With a band gap of 5.6 eV, LAO (LaAlO3) is an insulator. Another example is Al4SiO8, with a band gap of approximately 7.7 eV. UPd2Al3 has no band gap: it is a metal. Dodecacalcium hepta-aluminate (Ca12Al14O33) ($E_g$ = 7.0 eV) is an insulator.